Measured properties

When KBF4 (2p3/2, charging-corrected, relative to vacuum, for K) is measured, the core-level binding energy is 299.3 eV.
Researchers measured KAlFe(CN)6 (powder, Prussian blue analogue, face-centred cubic, Fe 2p3/2, composition inferred, not analysed, for Fe) and found that its core-level binding energy is 708.4 eV.